NiCl2 (Curie-Weiss fit below 510 K, for Ni) by measurement -> effective paramagnetic moment 3.32 μB
ErBi (Fm-3m, NaCl type, for Er) by measurement -> effective paramagnetic moment 9.4 μB
KCoF3 (for Co, 298 K) by measurement -> effective paramagnetic moment 4.01 μB
MnAs (P63/mmc, NiAs type, for Mn) by measurement -> effective paramagnetic moment 4.95 μB
FeCl2 (hexagonal, for Fe) by measurement -> effective paramagnetic moment 5.38 μB
K5Ti(CN)8 (for Ti, 197 K) by measurement -> effective paramagnetic moment 1.7 μB
U3O8 (for U) by measurement -> effective paramagnetic moment 1.39 μB
NiF2(H2O)4 (for Ni, 77 to 293 K) by measurement -> effective paramagnetic moment 3.26 μB